{"formula": "NdMnO3 (perovskite)", "source": "experimental", "Néel temperature [K]": 78}
{"formula": "Nd2Ir2O7 (Fd-3m, pyrochlore, coincides with metal-insulator transition)", "source": "experimental", "Néel temperature [K]": 37}
{"formula": "EuTe", "source": "experimental", "Néel temperature [K]": 9.6}
{"formula": "NaOsO3 (Pnma, orthorhombic perovskite)", "source": "experimental", "Néel temperature [K]": 410}